Reported measurements

Cu (film, bulk value from Fuchs size-effect analysis) | measured | electron mean free path 45 nm